By experiment, one obtains for Pb(Mg0.24Nb0.48Ti0.28)O3 (perovskite, eps33, constant stress, [001]-poled polydomain, along [001], 298 K) a static permittivity of 5480.